Reported measurements

Cs by measurement -> heat capacity 32.17 J/(mol K)
TlSe (α, weighted average of two measurements, 298.15 K) by measurement -> heat capacity 50.1 J/(mol K)
Pb3O4 (298 K) by measurement -> heat capacity 147 J/(mol K)
Ce2(SO4)3(H2O)9 (P63/m, 298 K) by measurement -> heat capacity 554 J/(mol K)
Mg (298 K) by measurement -> heat capacity 24.86 J/(mol K)
Al (298 K) by measurement -> heat capacity 24.31 J/(mol K)
TiF3 (298 K) by measurement -> heat capacity 92 J/(mol K)
FeB (298.15 K) by measurement -> heat capacity 50.21 J/(mol K)
Sb2S3 (black, 298 K) by measurement -> heat capacity 120 J/(mol K)
Ca3(PO4)2 (β, 298 K) by measurement -> heat capacity 236 J/(mol K)
Er (hcp) by measurement -> heat capacity 28.4 J/(mol K)
Al by measurement -> heat capacity 23.7 J/(mol K)